Measured properties

formula, source, thermal conductivity [W/(m K)]
"SnSe (Pnma, polycrystal, total, 300 K)", experimental, 1
"Nb (bcc, 773 K)", experimental, 63.2
"LiYF4 (along c, 101 K)", experimental, 33.7
"Ni (polycrystal, annealed, commercial grade A)", experimental, 60.6